Reported measurements

compound	shear modulus (lab-measured) [GPa]
Pt0.798Ir0.202 (1373 K)	64.1
Na0.52WO3 (cubic, Hill average of single-crystal elastic constants, 521 K)	129.6
LiCl (Fm-3m, rock salt, Hill average of measured single-crystal constants, 295 K)	19.23
Pb (approximate or average value)	5.4